Laboratory data

- Ti2O (P-3m1, anti-CdI2 type, 298 K): unit cell (experimental) c = 4.85 Å
- PdHg (P4/mmm, L1_0): unit cell (experimental) a = 4.28 Å, c = 3.69 Å
- Ti0.85Ru0.15 (Im-3m, β (bcc)): unit cell (experimental) a = 3.19 Å
- NbTe4 (tetragonal): unit cell (experimental) c = 6.84 Å